Measured properties

[lab-measured] LiGaO2: band gap = 5.2 eV
[lab-measured] Ga0.96In0.04As (film, 300 K): band gap = 1.3 eV
[lab-measured] Cu2O (Pn-3m, cuprite): band gap = 2.0 eV
[lab-measured] KInSnS4 (hexagonal): band gap = 2.3 eV
[lab-measured] ZnS (bulk (large) crystals): band gap = 3.6 eV
[lab-measured] PbTe (Fm-3m, NaCl type): band gap = 0.3 eV
[lab-measured] HgGa2S4 (direct): band gap = 2.8 eV
[lab-measured] ZnS (F-43m, zincblende, direct, low temperature, transmission and reflectivity): band gap = 3.8 eV
[lab-measured] EuO (Fm-3m, NaCl type, 4f to 5d(t2g) conduction band): band gap = 1.1 eV
[lab-measured] CsBi4Te6 (approximate): band gap = 0.1 eV
[lab-measured] InN (P63mc, film, 3e+18 carriers per cm³, wurtzite, n-type, N-face, renormalized gap, corrected for band filling, spectroscopic ellipsometry): band gap = 0.6 eV
[lab-measured] Ca12Al14O33 (stoichiometric insulating C12A7, approximate): band gap = 7.0 eV
[lab-measured] Fe2O3 (α): band gap = 2.2 eV
[lab-measured] WSe2 (monolayer, 1T', topologically nontrivial gap): band gap = 0.1 eV
[lab-measured] FeSi2 (film, β, approximate, from intrinsic conductivity at T ≥ 900 K, doped sputtered polycrystalline film, resistivity versus temperature): band gap = 0.8 eV
[lab-measured] Sb2S3 (approximate value): band gap = 1.7 eV